Reported measurements

compound, source, Young's modulus [GPa]
Al (commercially pure), experimental, 70
Al (along [111]), experimental, 75.4
"Pt ((100) face, in-plane modulus, from elastic compliances, along [100])", experimental, 136
Pt, experimental, 169.66
Ni, experimental, 219.2
"Mg (P63/mmc, hcp, average modulus)", experimental, 41
"Mg85Y10Cu5 (amorphous, melt-spun ribbon)", experimental, 44
"C (amorphous, film, amorphous carbon, sputtered at -150 V bias, 4.1 GPa residual stress)", experimental, 342.6
Ti3SiC2, experimental, 339
WC, experimental, 703.4
Mo, experimental, 329
"Ti (polycrystal, commercial purity, grade 1)", experimental, 114
Fe0.813Ga0.187 (along [100]), experimental, 57
Ti (293 K), experimental, 115.7
"ZnO (P63mc, wurtzite, bulk, c-axis oriented, along c)", experimental, 111.2
"SiC (ceramic, pressureless sintered, density 3.00 g/cm3)", experimental, 405